Experiments find that Fe (monolayer, one monolayer on W(110), uncoated, approximate) has a Curie temperature of 210 K.
Experiments find that Eu0.96Fe4Sb12 (filled skutterudite) has a Curie temperature of 87 K.
Experiments find that DyAl2 (Fd-3m, polycrystal, MgCu2 type, arc-melted) has a Curie temperature of 61 K.
Experiment gives Sr2CoO4 (film, K2NiF4 type) a Curie temperature of 250 K.